Ga2S3
Band gap: 2.84 eV

CoGa2O4
Band gap: 3.55 eV

TlGaSe2
Band gap: 1.93 eV

RuGa2
Band gap: 0.42 eV